According to lab measurements, AgBr (Fm-3m, NaCl type, for Ag) has a Frenkel pair formation energy of 1.1 eV.